Measured properties

Q: What work function has been measured for Ta (Richardson value, extrapolated to 0 K)?
A: 4.19 eV.

Q: What work function has been measured for Th?
A: 3.46 eV.

Q: What work function has been measured for Li (Im-3m, polycrystal, bcc)?
A: 2.9 eV.

Task: give the experimental result for Pt.
Answer: work function 5.42 eV

Q: What work function has been measured for CrSi2 (1400 K)?
A: 3.55 eV.

Q: What work function has been measured for LaB6 ((100) face, effective work function, bulk B/La = 5.86, 1600 K)?
A: 2.52 eV.

Q: What work function has been measured for Si (cleaved surface, degenerate n-type)?
A: 4.76 eV.

Task: give the experimental result for Ba.
Answer: work function 2.51 eV

Task: give the experimental result for YB12 (298 K).
Answer: work function 4.59 eV

Q: What work function has been measured for ZnO ((000-1) face, cleaved and annealed to 800 K)?
A: 4.64 eV.

Q: What work function has been measured for W ((311) face, approximate value, single-crystal ribbon, 1600 to 2400 K)?
A: 4.57 eV.

Q: What work function has been measured for SnO2 (film, strongly dependent on stoichiometry and oxygen content)?
A: 4.85 eV.